{"formula": "Mg2SiO4 (β)", "source": "measured", "elastic constant C22 [GPa]": 383}